When Er2Fe14BH2.5 (powder, tetragonal) is measured, the unit cell is a = 8.82 Å, c = 12.02 Å.
Researchers measured MnCoSi0.98In0.02 (polycrystal, TiNiSi type, 298 K) and found that its unit cell is a = 5.863 Å, b = 3.692 Å, c = 6.862 Å.
Researchers measured Nb0.11Re0.56(TiZrHf)0.33 (P63/mmc, powder, hcp, 298 K) and found that its unit cell is a = 5.25 Å, c = 8.59 Å.
Researchers measured Eu0.013Si5.85Al0.137O0.163N7.837 (P63/m, powder, β-SiAlON (β-Si3N4 type)) and found that its unit cell is a = 7.607 Å, c = 2.91 Å.